Experimental results

- Cu (Fm-3m, fcc): stacking-fault energy (experimental) 0.04 J/m²
- Al ((111) face, extrinsic fault): stacking-fault energy (experimental) 0.18 J/m²